Experimental results

As measured, Be3Al2Si6O18 (hexagonal, 298 K) is found to have an elastic constant C12 of 128.9 GPa.

As measured, SiO2 (α-quartz, constant electric field) is found to have an elastic constant C12 of 7.04 GPa.

CaF2 (Fm-3m, fluorite, 77 K) was studied experimentally, and its elastic constant C12 equals 46.55 GPa.

Mg2SiO4 (forsterite, 1200 K) was studied experimentally, and its elastic constant C12 equals 56.3 GPa.

As measured, Na3KAl4Si4O16 (nepheline, 298 K) is found to have an elastic constant C12 of 38 GPa.

As measured, BaTiO3 (tetragonal, constant electric field) is found to have an elastic constant C12 of 128 GPa.